Experimental results

## O2AsF6 (cubic)
Measured results
unit cell: a = 8.1 Å

## LiYF4 (I41/a, scheelite)
Measured results
unit cell: a = 5.155 Å

## CoO2 (hexagonal)
Measured results
unit cell: a = 2.822 Å, c = 12.879 Å

## Te (hexagonal A8, 293 K)
Measured results
unit cell: a = 4.456 Å, c = 5.927 Å

## Ti6Sb5 (orthorhombic)
Measured results
unit cell: a = 14.55 Å, b = 16.34 Å, c = 5.31 Å

## K2LiBi(NO2)6 (cubic)
Measured results
unit cell: a = 10.54 Å

## Hg4SiSe6
Measured results
unit cell: a = 12.811 Å, b = 7.403 Å, c = 12.747 Å

## Sm4S3(Si2O7)
Measured results
unit cell: c = 13.928 Å

## Nb3Au0.5Sn0.5 (Pm-3n, powder, Cr3Si type (cP8), annealed at 800 C)
Measured results
unit cell: a = 5.25 Å

## Th0.0598U0.9402Be13
Measured results
unit cell: a = 10.264 Å

## KCl (calibration standard)
Measured results
unit cell: a = 6.292 Å

## PbCuVO4OH (α-mottramite)
Measured results
unit cell: a = 7.48 Å, b = 9.24 Å, c = 5.98 Å

## Ti7S12 (R-3m, 12R)
Measured results
unit cell: c = 34.36 Å

## Zn0.09Hg0.91S (metacinnabarite (guadalcazarite), cubic, natural mineral, 2.69 mass % Zn)
Measured results
unit cell: a = 5.83 Å

## B12C2Al
Measured results
unit cell: a = 5.65 Å, c = 12.39 Å

## Nd2Co7B3 (P6/mmm, 298 K)
Measured results
unit cell: c = 12.78 Å